Experimental results

InP (cubic) by measurement -> linear thermal expansion coefficient 4.5 10⁻⁶/K